- Fe0.91C0.09 (martensite, Fe nearest neighbour to octahedral C, for Fe, 65 K): quadrupole splitting (experimental) 0.21 mm/s
- NiFeF5(H2O)7 (powder, Fe3+ first of two fitted sites, for Fe, 300 K): quadrupole splitting (experimental) 0.34 mm/s